AsS (298 K) was studied experimentally, and its standard entropy equals 15.15 cal/(mol K).
CaMg3(CO3)4 (huntite, 298 K) was studied experimentally, and its standard entropy equals 71.59 cal/(mol K).
As measured, KCoF3 (298.15 K) is found to have a standard entropy of 39.4 cal/(mol K).
As measured, PbO (yellow, 298 K) is found to have a standard entropy of 16.4 cal/(mol K).
KI (298 K) was studied experimentally, and its standard entropy equals 24.1 cal/(mol K).
As measured, NiAl (Pm-3m, CsCl type, 298 K) is found to have a standard entropy of 12.93 cal/(mol K).
Sn (grey, 298 K) was studied experimentally, and its standard entropy equals 10 cal/(mol K).
As measured, FeSe0.96 (α, 298 K) is found to have a standard entropy of 16.54 cal/(mol K).
As measured, VCl3 (R-3, BiI3 type, 298 K) is found to have a standard entropy of 31.3 cal/(mol K).
Nd2O3 (hexagonal, 298 K) was studied experimentally, and its standard entropy equals 36.9 cal/(mol K).
As measured, CaSO4 (soluble α, 298 K) is found to have a standard entropy of 25.9 cal/(mol K).
La (SOL-A, 298 K) was studied experimentally, and its standard entropy equals 13.6 cal/(mol K).
As measured, FeCl2 (298 K) is found to have a standard entropy of 29.4 cal/(mol K).
As measured, Cu2Sb is found to have a standard entropy of 30.4 cal/(mol K).
As measured, Yb2O3 (cubic, 298 K) is found to have a standard entropy of 31.8 cal/(mol K).
As measured, SiO2 (α-quartz, 298 K) is found to have a standard entropy of 10.1 cal/(mol K).